Experimental results

According to lab measurements, SiC (F-43m, β, sphalerite) has a static permittivity of 10.
In the laboratory, HCN (solid, at -25 C, 248 K) shows a static permittivity of 2.4.